compound & method & piezoelectric coefficient e13 [C/m²] \\
\hline
BaMgF4 (isothermal, 293 K) & experiment & 0.063 \\